Laboratory data

Task: give the experimental result for CsI (3d3/2, for I).
Answer: core-level binding energy 630 eV

Task: give the experimental result for SnO2 (Sn 3d5/2, referenced to Au 4f5/2 at 87.0 eV, for Sn).
Answer: core-level binding energy 486 eV

Q: What core-level binding energy has been measured for Mo (4s, for Mo)?
A: 62.1 eV.

Task: give the experimental result for Lu (4d5/2, for Lu).
Answer: core-level binding energy 195 eV

Q: What core-level binding energy has been measured for ZnSO4 (O 1s, C 1s reference 285 eV, for O)?
A: 532.7 eV.

Task: give the experimental result for SiO2 (amorphous, film, Si 2p, one of three resolved bulk components, highest, for Si).
Answer: core-level binding energy 103 eV

Task: give the experimental result for Zr0.65Ti0.35O2 (amorphous, film, 2p1/2, for Ti).
Answer: core-level binding energy 462.9 eV

Task: give the experimental result for Ba (4s, for Ba).
Answer: core-level binding energy 252.6 eV